| Crystal | Bandgap (eV) |
|---|---|
| InSbSe₃ | 1.1 |
| InTlSnS₄ | 1.8 |